Reported measurements

SiO2 (amorphous, film, full O 2p band, approximate) was studied experimentally, and its valence band width equals 11 eV.
Fe (occupied width, Gamma1 to Fermi level, spin-averaged) was studied experimentally, and its valence band width equals 8.15 eV.
Cs11O3 (occupied conduction band, band bottom to Fermi level, 100 K) was studied experimentally, and its valence band width equals 1.05 eV.
MoO3 ((010) face) was studied experimentally, and its valence band width equals 7 eV.